Values from experiment

## Bi (printed as electrical conductivity, 273 K)
Lab-measured results
resistivity: 108 μΩ cm

## Ga (orthorhombic (mmm), along a, 298 K)
Lab-measured results
resistivity: 16.1 μΩ cm

## Mo (99.9% pure)
Lab-measured results
resistivity: 6 μΩ cm

## Nb (293 K)
Lab-measured results
resistivity: 14.8 μΩ cm

## Bi2Sr2CaCu2O8 (in the basal plane, 300 K)
Lab-measured results
resistivity: 150 μΩ cm

## TaSi2 (film, lowest reported thin-film value, 295 K)
Lab-measured results
resistivity: 40 μΩ cm

## Pt (293 K)
Lab-measured results
resistivity: 10.8 μΩ cm

## K (Im-3m, bcc, 295 K)
Lab-measured results
resistivity: 7.1 μΩ cm

## Co (273 K)
Lab-measured results
resistivity: 5.56 μΩ cm

## Au0.153Pd0.847 (polycrystal, 350 K)
Lab-measured results
resistivity: 21.51 μΩ cm

## Au (350 K)
Lab-measured results
resistivity: 2.685 μΩ cm

## Cd (electrical conductivity, 423 K)
Lab-measured results
resistivity: 10.7 μΩ cm